Measured properties

- ZnS (F-43m, at 600 nm, zincblende, 298 K): refractive index (measured) 2.364
- Ge (film, over 1000 A thick, visible): refractive index (measured) 5
- NaCl (polycrystal, press-forged, infrared): refractive index (measured) 1.5
- AgCl (mean value over 0.4-20 um): refractive index (measured) 2
- TlBr (high-frequency electronic limit, n infinity): refractive index (measured) 2.271
- CuCl (F-43m, at 643.8 nm, zincblende, 300 K): refractive index (measured) 1.9584
- SmSO4 (Pnma, at 589 nm, BaSO4 type, greatest principal value): refractive index (measured) 1.695
- PbB4O7 (at 589 nm, least principal value): refractive index (measured) 1.93
- Mg2(UO2)(CO3)3(H2O)18 (at 589 nm, bayleyite, greatest principal value): refractive index (measured) 1.498
- As2S3 (amorphous, at 1529.52 nm): refractive index (measured) 2.4347
- CdSe (at 633 nm, along c): refractive index (measured) 2.836
- CuSO4(H2O)5 (at 589 nm, chalcanthite, least principal value): refractive index (measured) 1.516
- CaSiO3 (at 589 nm, wollastonite (β), middle principal value): refractive index (measured) 1.629
- Na2Ca2(SiO3)3 (at 589 nm, greatest principal value): refractive index (measured) 1.599
- As2S3 (amorphous, at 633 nm): refractive index (measured) 2.63
- KAlSi3O8 (at 589 nm, adularia, natural, 90.6 mol% Or, 7.4% Ab, greatest principal value): refractive index (measured) 1.5253
- KI (at 656 nm, cubic): refractive index (measured) 1.6581
- ZrO2 (amorphous, film, deposited at room temperature): refractive index (measured) 1.67
- Cs2Zn(SO4)2(H2O)6 (at 656 nm, greatest principal value): refractive index (measured) 1.5068
- LiAlSi4O10 (at 589 nm, petalite, natural crystal, least principal value): refractive index (measured) 1.504
- GaAs (at 206.6 nm): refractive index (measured) 1.264
- BaF2 (at 2200 nm): refractive index (measured) 1.46
- Bi2O3 (film, visible): refractive index (measured) 2.45
- NaSi2AlO6(H2O)3 (at 589 nm, least principal value): refractive index (measured) 1.48
- LiF (at 1030 nm): refractive index (measured) 1.387
- Ge (amorphous, film, at 12400 nm, sputtered at 625 K): refractive index (measured) 4.13
- Pt (at 257 nm, electrolytic): refractive index (measured) 1.17
- Si (at 6250 nm): refractive index (measured) 3.42
- GaAs (low-doped, near laser emission): refractive index (measured) 3.59
- SiO2 (amorphous, at 1300 nm): refractive index (measured) 1.4469
- ZrSiO4 (I41/amd, at 589 nm, zircon, 298 K): refractive index (measured) 1.92
- SiO2 (amorphous, at 768.2 nm, 293 K): refractive index (measured) 1.4539